Sr1.85Na0.07FeMoO6 (I4/m, polycrystal, double perovskite, tetragonal I4/m, 85.18% Fe/Mo order, Na content by ICP, 298 K) | measured | unit cell a = 5.57 Å, c = 7.899 Å
NiCr2O4 (I41/amd) | measured | unit cell c = 8.441 Å
TiN0.72 (Fm-3m, polycrystal, NaCl type) | measured | unit cell a = 4.242 Å
Ag2O | measured | unit cell a = 4.72 Å
Nd2Co7B3 (P6/mmm, 298 K) | measured | unit cell a = 5.159 Å
Mn0.3NbS2 (two NbS2 sandwiches per cell, intercalated) | measured | unit cell c = 12.57 Å
KNiF3 (cubic, 295.6 K) | measured | unit cell a = 4.011 Å
NH4HSi2O5 (isotypic with KHSi2O5) | measured | unit cell a = 8.28 Å, b = 12.78 Å, c = 4.86 Å
CuLa3GeSe7 (hexagonal) | measured | unit cell c = 6.133 Å
ThOS (P4/nmm, tetragonal) | measured | unit cell a = 3.963 Å, c = 6.747 Å
SnGd3C (Pm-3m, cubic antiperovskite) | measured | unit cell a = 4.93 Å
AlAs (cubic, 300 K) | measured | unit cell a = 5.661 Å
W0.95Re0.05 (Im-3m, A2 (bcc)) | measured | unit cell a = 3.16 Å
CaSnSi3O9(H2O)2 (stokesite) | measured | unit cell a = 14.465 Å, b = 11.625 Å, c = 5.235 Å
Li2AuSn (fcc, 16 atoms per cell) | measured | unit cell a = 6.438 Å
CsMnCrF6 (cubic) | measured | unit cell a = 10.478 Å